Reported measurements

| compound | melting point [°C], experimental |
|---|---|
| Cd4GeSe6 (monoclinic, incongruent) | 840 |